## Sn (mean over 0 to 100 C, 273 to 373 K)
Lab-measured results
heat capacity: 28 J/(mol K)

## RbI (298 K)
Lab-measured results
heat capacity: 52 J/(mol K)

## CoSO4(H2O)6 (298 K)
Lab-measured results
heat capacity: 353 J/(mol K)

## Bi (298 K)
Lab-measured results
heat capacity: 26 J/(mol K)

## Pt (mean over 20-100 C, 293 to 373 K)
Lab-measured results
heat capacity: 24 J/(mol K)

## Sb2S3 (298 K)
Lab-measured results
heat capacity: 123 J/(mol K)

## Mo (mean over range, 273 to 373 K)
Lab-measured results
heat capacity: 24 J/(mol K)

## Rh (mean over the range, 283 to 373 K)
Lab-measured results
heat capacity: 25 J/(mol K)

## Ba(OH)2 (298 K)
Lab-measured results
heat capacity: 98 J/(mol K)

## GaSb
Lab-measured results
heat capacity: 48 J/(mol K)

## Cu0.706Zn0.294 (brass, nominal 70Cu-30Zn by weight, 293 K)
Lab-measured results
heat capacity: 24 J/(mol K)

## In (298 K)
Lab-measured results
heat capacity: 27 J/(mol K)